Experiments find that Cr3Ga (Cr3Si type) has a unit cell of a = 4.64 Å. Experiment gives Ni2SiO4 (powder, olivine) a unit cell of a = 4.728 Å, b = 10.121 Å, c = 5.916 Å. Experiment gives YCrO3 (monoclinic perovskite) a unit cell of a = 7.61 Å, b = 7.54 Å, c = 7.61 Å. Experiment gives Ca9Al(PO4)7 (trigonal) a unit cell of a = 10.314 Å. Experiments find that Pb3(SeO3)Cl4(H2O) (orlandiite, triclinic) has a unit cell of a = 8.146 Å. Experiment gives Au0.25Hg0.75Mn (Pm-3m, CsCl type, 298 K) a unit cell of a = 3.28 Å. Experiments find that Ca2SiO4 (powder, γ) has a unit cell of a = 5.083 Å. Experiments find that ZrS2 (P-3m1, 1T) has a unit cell of c = 5.83 Å. Experiments find that Cu4Te3 (P4/nmm, defect Cu2Sb type) has a unit cell of a = 3.98 Å, c = 6.12 Å. Experiments find that Ti (P63/mmc, hcp, 298 K) has a unit cell of a = 2.951 Å, c = 4.685 Å. Experiments find that Sn2.7Mo15Se19 (P63/m, In3Mo15Se19 type, Sn content approximate) has a unit cell of a = 9.73 Å, c = 19.46 Å. Experiments find that EuCrO3 (orthorhombic) has a unit cell of c = 7.622 Å. Experiments find that EuBa2Cu4O8 (124) has a unit cell of a = 3.865 Å, b = 3.884 Å, c = 27.279 Å. Experiments find that Cd2Ti2O5F2 (Fd-3m, pyrochlore) has a unit cell of a = 10.179 Å. Experiment gives Sr0.14Ca0.86CuO2 (film, tetragonal, on SrTiO3(001), not epitaxial, target composition) a unit cell of c = 3.25 Å. Experiments find that NH4Co(PO3)3 (P-6c2, powder, benitoite type) has a unit cell of a = 6.695 Å, c = 9.819 Å.